By experiment, one obtains for Cd (hcp, 293 K) a resistivity of 7.5 μΩ cm. Measurements on Li (298 K) yield a resistivity of 9.5 μΩ cm. By experiment, one obtains for Mn0.05Ti0.95O (Fm-3m, ceramic, NaCl type, conductivity, metallic, 1000 K) a resistivity of 444 μΩ cm. Measurements on Ni (approximate, from ratio to 0 °C resistivity, 873 K) yield a resistivity of 37 μΩ cm. By experiment, one obtains for Al (film, thin-film electrode) a resistivity of 3.1 μΩ cm. By experiment, one obtains for Nb (Im-3m, bcc) a resistivity of 15 μΩ cm. By experiment, one obtains for Cu0.978Ni0.022 (fcc solid solution) a resistivity of 4.5 μΩ cm. Measurements on Bi (in the basal plane, 298 K) yield a resistivity of 109 μΩ cm. Measurements on Ba (298 K) yield a resistivity of 34 μΩ cm. Measurements on Ta0.9488W0.0512 (polycrystal, annealed powder-metallurgy wire, 298 K) yield a resistivity of 16 μΩ cm. Measurements on Os (ideal, residual resistivity subtracted, 273 K) yield a resistivity of 8.3 μΩ cm. Measurements on Fe (ideal, residual resistivity subtracted, 295 K) yield a resistivity of 9.8 μΩ cm.